Reported measurements

CaF2 (approximate value) | experimental | band gap 12.0 eV